formula & method & magnetic order \\
\hline
Mn3Cu0.5Ge0.5N (Pm-3m, powder, cubic antiperovskite) & experiment & antiferromagnetic \\
Cr2O3 (corundum) & experiment & antiferromagnetic \\
LuCo4B (P6/mmm, CeCo4B type) & experiment & ferromagnetic \\
Fe2P (trigonal) & experiment & ferromagnetic \\
DyH2 (cubic) & experiment & antiferromagnetic \\
FeV (ordered alloy) & experiment & ferromagnetic \\
Fe7Se8 (triclinic 4C) & experiment & ferrimagnetic \\
Lu3Fe5O12 (garnet) & experiment & ferrimagnetic \\